{"formula": "Al2O3 (R-3c, sapphire)", "source": "measured", "elastic constant C14 [GPa]": 22.5}
{"formula": "AlPO4 (trigonal, 298 K)", "source": "measured", "elastic constant C14 [GPa]": -12.71}
{"formula": "CaCO3 (R-3c, calcite, 498 K)", "source": "measured", "elastic constant C14 [GPa]": -19.31}
{"formula": "Sb (R-3m, α-As type)", "source": "measured", "elastic constant C14 [GPa]": 21.8}
{"formula": "AlPO4 (berlinite)", "source": "measured", "elastic constant C14 [GPa]": -12.4}
{"formula": "Cr2O3 (eskolaite, 298 K)", "source": "measured", "elastic constant C14 [GPa]": -19}
{"formula": "Bi (trigonal, 301 K)", "source": "measured", "elastic constant C14 [GPa]": 7.23}